Laboratory data

composition, source, density [g/cm³]
"Cu (native copper, relative density)", lab-measured, 8.95
"U (β, high-temperature phase)", lab-measured, 18.11